Laboratory data

compound, source, Seebeck coefficient [μV/K]
Sn (100 K), lab-measured, -0.04